Values from experiment

SiO2 (amorphous, film, sol-gel film photoirradiated at 12 mW/cm2 and 100 C, not fully dense) | lab-measured | refractive index 1.41
CdTe (at 10600 nm, cubic, point group -43m) | lab-measured | refractive index 2.6
K2Li2Fe(CN)6(H2O)3 (at 589 nm, middle principal value, 298 K) | lab-measured | refractive index 1.6007
MgBaF4 (at 480.125 nm, middle principal value, 295 K) | lab-measured | refractive index 1.4705